Laboratory data

Q: What Curie temperature has been measured for Lu2Fe17 (ferromagnetic below, antiferromagnetic above up to 270 K)?
A: 100 K.

Task: give the experimental result for La0.6667Ca0.3333MnO3 (polycrystal, in 0.1 T field).
Answer: Curie temperature 250 K

Task: give the experimental result for La0.62Bi0.05Ca0.33MnO3.
Answer: Curie temperature 248 K

Q: What Curie temperature has been measured for Ni43Mn41Co5Sn11 (polycrystal, annealed 24 h at 1173 K, 99.3% single phase)?
A: 351 K.

Q: What Curie temperature has been measured for NpFe2 (Laves, approximate)?
A: 500 K.

Task: give the experimental result for LuFe2O4 (R-3m, ferrimagnetic transition).
Answer: Curie temperature 240 K

Q: What Curie temperature has been measured for Fe0.7Hf0.3?
A: 591 K.

Task: give the experimental result for La0.667Sr0.333MnO3.
Answer: Curie temperature 365 K

Task: give the experimental result for UIr.
Answer: Curie temperature 46 K

Q: What Curie temperature has been measured for BaTi0.9Fe0.1O3 (ceramic, Fe-doped BaTiO3, tetragonal)?
A: 770 K.

Task: give the experimental result for MnFeP0.5As0.4Si0.1 (P-62m, polycrystal, Fe2P type, on warming, 0.01 T, first-order transition).
Answer: Curie temperature 302 K

Q: What Curie temperature has been measured for Co2MnAl (B2/L21)?
A: 693 K.

Q: What Curie temperature has been measured for Cu0.2Mn0.2Zn0.6Fe2O4?
A: 318 K.

Task: give the experimental result for La0.5Sr0.5Mn0.8Cr0.2O3.
Answer: Curie temperature 251 K

Task: give the experimental result for Nd6Mn23.
Answer: Curie temperature 416 K

Task: give the experimental result for Fe3O4 (polycrystal, ferrimagnetic Néel temperature).
Answer: Curie temperature 855 K